Reported measurements

- Fe2O3 (γ, defect spinel): saturation moment per atom (experimental) 0.5 μB
- Ni0.8Zn0.2Fe2O4 (spinel): saturation moment per atom (experimental) 0.514 μB
- Ni1.6Co0.4Mn0.8Fe0.2Ga0.8Si0.2 (film, sum of element moments, interdiffused multilayer film): saturation moment per atom (experimental) 1.27 μB
- Y3Fe5O12 (Ia-3d, garnet, measured within a fraction of a percent of this value, 0 K): saturation moment per atom (experimental) 0.25 μB
- PrCuSi (P6/mmm, AlB2 type): saturation moment per atom (experimental) 0.673 μB
- Mg1.5FeV0.5O4 (Fd-3m, spinel, slowly cooled): saturation moment per atom (experimental) 0.0686 μB
- Co2MnSn (5 K): saturation moment per atom (experimental) 1.26 μB
- UCoGe (approximate, along c): saturation moment per atom (experimental) 0.017 μB
- Pd0.99Fe0.01 (Fm-3m, fcc, printed per Fe atom): saturation moment per atom (experimental) 0.097 μB
- Co (hexagonal): saturation moment per atom (experimental) 1.72 μB
- Fe16N2 (I4/mmm, film, α''): saturation moment per atom (experimental) 2.67 μB
- SrFe12O19 (M-ferrite, low temperature): saturation moment per atom (experimental) 0.631 μB
- Pd2MnSb (L21, spontaneous magnetisation at 4.2 or 5 K): saturation moment per atom (experimental) 1.1 μB
- MnFe2O4 (Fd-3m, ceramic, spinel, extrapolated to 0 K, fired at 1330 C in air, 0 K): saturation moment per atom (experimental) 0.697 μB
- Fe60Pd20B20 (amorphous, total moment divided by Fe atoms, 4.2 K): saturation moment per atom (experimental) 1.42 μB
- Fe3O4 (magnetite): saturation moment per atom (experimental) 0.57 μB
- Ni0.9465W0.0535 (extrapolated to 0 K, 0 K): saturation moment per atom (experimental) 0.25 μB
- Fe (Im-3m, film, bcc, 5.5 monolayers on Ag(001), Ag/Au capped, 4 K): saturation moment per atom (experimental) 2.58 μB
- LiZn0.5Mn1.5O4 (spinel, 4.2 K): saturation moment per atom (experimental) 0.606 μB
- CuFe2O4 (quenched from 900 °C, 0 K): saturation moment per atom (experimental) 0.329 μB
- Co2NbAl (at 4.2 or 5 K): saturation moment per atom (experimental) 0.338 μB
- Er (P63/mmc, hcp): saturation moment per atom (experimental) 9.1 μB
- EuO (Fm-3m, NaCl type, 0 K): saturation moment per atom (experimental) 3.35 μB
- Gd0.25Co0.75 (amorphous, low temperature): saturation moment per atom (experimental) 0.6 μB
- Fe3Pt (Pm-3m, Cu3Au type, ordered state, 0 K): saturation moment per atom (experimental) 2.24 μB
- NpNiSi2 (5 K): saturation moment per atom (experimental) 0.268 μB
- CuNi0.5Mn1.5O4 (Fd-3m, spinel, ferrimagnetic, 4 K): saturation moment per atom (experimental) 0.45 μB
- Co (P63/mmc, hcp, 0 K): saturation moment per atom (experimental) 1.715 μB
- Co (spontaneous, at absolute zero, 0 K): saturation moment per atom (experimental) 1.72 μB
- Fe3O4 (inverse spinel, 0 K): saturation moment per atom (experimental) 0.586 μB
- ErAl2 (Fd-3m, C15): saturation moment per atom (experimental) 2.53 μB
- Co2HfSn (Fm-3m, L2_1): saturation moment per atom (experimental) 0.388 μB